Reported measurements

As measured, ScF3 is found to have a cohesive energy of 5.9 eV per atom.
HfN (cubic, atomization energy from thermochemical data at 298 K, 298 K) was studied experimentally, and its cohesive energy equals 7.6 eV per atom.